Values from experiment

In the laboratory, Cu9.6Fe3.6Zn0.8Ge1.5As0.2S16 (P-42c, renierite) shows a unit cell of a = 10.623 Å, c = 10.551 Å.
According to lab measurements, Cd3As2 (P42/nmc, D5_9) has a unit cell of a = 8.94 Å, c = 12.65 Å.
According to lab measurements, MnWO4 (powder, NiWO4 type, 298 K) has a unit cell of a = 4.829 Å, b = 5.759 Å, c = 4.998 Å.
According to lab measurements, Eu3B3N6 (trigonal) has a unit cell of a = 11.937 Å, c = 6.807 Å.
According to lab measurements, ZnAl2S4 (P63mc, wurtzite type, high-temperature form) has a unit cell of a = 3.743 Å, c = 6.089 Å.
According to lab measurements, Mg0.33Fe0.67F2 (P42/mnm, rutile) has a unit cell of a = 4.69 Å.
In the laboratory, Mn(NH3)6(ClO4)2 (J1_1 type) shows a unit cell of a = 11.6 Å.
According to lab measurements, AuV3 (Pm-3n, A15) has a unit cell of a = 4.88 Å.
In the laboratory, Ti5Ge3 (P63/mcm, Mn5Si3 type (D8_8)) shows a unit cell of a = 7.552 Å, c = 5.234 Å.
In the laboratory, Gd5Si3 (P63/mcm, Mn5Si3 type) shows a unit cell of a = 8.507 Å.
According to lab measurements, Hf2Se (P63/mmc, anti-2Ha-NbS2 type) has a unit cell of a = 3.44 Å, c = 12.32 Å.
In the laboratory, NiO (Fm-3m, NaCl-type, 821 K) shows a unit cell of a = 4.207 Å.
According to lab measurements, PdAs2 (Pa-3, pyrite, 298 K) has a unit cell of a = 5.984 Å.
In the laboratory, La0.3Sr0.7Co0.5Al0.3Fe0.2O2.54 (Pm-3m, ceramic, cubic perovskite, vacuum quenched) shows a unit cell of a = 3.848 Å.
According to lab measurements, BiF3 (YF3 type, orthorhombic) has a unit cell of a = 6.56 Å, b = 7.03 Å, c = 4.86 Å.
According to lab measurements, Cu2Mg (293 K) has a unit cell of a = 7.037 Å.
In the laboratory, Y0.75Ca0.25Ba2Cu2.85Ni0.15O7 (ceramic, nominal composition, oxygen content 7-delta) shows a unit cell of a = 3.837 Å, b = 3.881 Å, c = 11.678 Å.
According to lab measurements, Tb3FeB7 (Y3FeB7 type, 298 K) has a unit cell of a = 3.397 Å, b = 15.64 Å, c = 9.413 Å.
In the laboratory, DyBC (YBC type) shows a unit cell of a = 3.384 Å, b = 13.727 Å, c = 3.647 Å.
According to lab measurements, InOCl (FeOCl type) has a unit cell of a = 4.065 Å, b = 3.523 Å, c = 8.08 Å.
According to lab measurements, Nb3Ge (Pm-3n, film, A15, nearly stoichiometric, epitaxially stabilised by Nb5Ge3) has a unit cell of a = 5.14 Å.
According to lab measurements, Pt (cubic) has a unit cell of a = 3.924 Å.
In the laboratory, Er4Os7Ge6 (Im-3m, U4Re7Si6 type) shows a unit cell of a = 8.314 Å.
In the laboratory, Zr2Rh (I4/mcm, CuAl2 type, reacted at 1130 C) shows a unit cell of a = 6.49 Å, c = 5.605 Å.